Values from experiment

| composition | Curie temperature [K], measured |
|---|---|
| Yb2V2O7 (Fd-3m, pyrochlore) | 73 |
| Gd0.91Lu0.09 | 267 |
| SrRuO3 (orthorhombic perovskite, approximate) | 150 |
| Fe2NiSe4 (C2/m, powder, Cr3S4 type) | 67 |
| Gd5Si2.8Sn1.2 | 301.5 |
| Ca2FeReO6 (monoclinic double perovskite) | 525 |
| Y3Fe5O12 (garnet) | 553 |
| HoCu3Mn4O12 (Im-3, CaCu3Mn4O12 type, approximate) | 400 |
| Tb (hexagonal, ferromagnetic to helical antiferromagnetic) | 218 |
| Li0.5Fe0.5Rh2O4 (spinel) | 130 |
| UCo0.95Fe0.05Al | 29 |
| Gd0.8Sc0.2 | 212 |
| Au80V11Fe9 | 26 |
| FeBO3 | 352 |
| Sr2FeMoO6 (film, approximate; strained 30 and 120 nm films on Nb-doped SrTiO3, 100 mT) | 300 |
| Er (P63/mmc, hcp, ferromagnetic to antiferromagnetic transition) | 20 |
| LaFe11.4Si1.6 (Fm-3c, NaZn13 type) | 209 |
| Ni0.93Cr0.07 (cubic) | 250 |
| MgFe2O4 (Fd-3m, spinel, about 90% inverse spinel) | 713 |
| EuS (approximate, from specific heat peak) | 16 |
| Y3Co2.2Fe0.6Ge2.2O12 | 60 |
| EuFe2(As0.65P0.35)2 (Eu sublattice ordering, approximate) | 27 |
| YFe10V2 (I4/mmm, ThMn12 type) | 540 |
| La2CoMnO6 (double perovskite, B-site ordered, approximate) | 245 |
| Cu2FeO3F (Fd-3m, spinel) | 658 |
| Pr0.38Nd0.36Pb0.26MnO3 (distorted perovskite) | 185 |
| EuO (Fm-3m, film, rock-salt, 50 nm film on SrO-buffered SrTiO3) | 71 |
| LaMg0.7Ni0.3FeO4 (Pnma, powder, CaFe2O4 type) | 666 |
| Mn1.5Sn | 269 |
| Fe3O4 (magnetite) | 860 |
| Pr0.6Nd0.4Al2 (in a field of 19 kOe) | 55 |
| NiFe2O4 (Fd-3m, ceramic, spinel, quenched from 1570 K) | 850 |